AgInS2 (chalcopyrite) is characterized by a forbidden gap of 1.9 eV.

AgAsS2 is a semiconductor. Its forbidden gap is 2.08 eV.

AgIn2 is a metal, with no forbidden gap.

Silver indium oxide (Eg = 1.92 eV) is a semiconductor.

Take the forbidden gap of AgPbBiSe3 to be 0.48 eV.

Ag2CdGeS4 is a semiconductor whose forbidden gap is 2.32 eV.